Laboratory data

ZrSiO4 (I41/amd, at 589 nm, zircon, birefringent crystal) was studied experimentally, and its refractive index equals 1.92.
As measured, PbSO4PbO (monoclinic, middle principal value) is found to have a refractive index of 1.99.
MnHAsO4(H2O) (P21/c, at 589 nm, krautite, middle principal value) was studied experimentally, and its refractive index equals 1.639.
MgCrO4(H2O)7 (P212121, at 589 nm, orthorhombic, least principal value) was studied experimentally, and its refractive index equals 1.5211.
As measured, K2Mg(SO4)2(H2O)6 (at 589 nm, least principal value) is found to have a refractive index of 1.4602.
As measured, CaCO3 (R-3c, at 589 nm, calcite, least principal value) is found to have a refractive index of 1.486.
As measured, SiO2 (at 589 nm, stishovite, along c) is found to have a refractive index of 1.826.
LiNbO3 (at 1064 nm, doped with 5 mol% MgO, Li/Nb = 0.946 (congruent melt), along c) was studied experimentally, and its refractive index equals 2.1456.
Sr3SiO5 (at 589 nm, greatest principal value) was studied experimentally, and its refractive index equals 1.795.
As measured, NaAl3Si3O10(OH)2 (at 589 nm, paragonite, middle principal value) is found to have a refractive index of 1.6.
Na2HAsO4(H2O)7 (at 535 nm, greatest principal value) was studied experimentally, and its refractive index equals 1.4814.
Al2O3 (sapphire, mid-IR window material, rounded value) was studied experimentally, and its refractive index equals 1.7.
Mo (at 886 nm) was studied experimentally, and its refractive index equals 3.15.
As measured, Cu2(OH)3Cl (at 589 nm, botallackite, greatest principal value) is found to have a refractive index of 1.846.
KCl (infrared) was studied experimentally, and its refractive index equals 1.46.
As measured, GaAs (at 1550 nm) is found to have a refractive index of 3.37.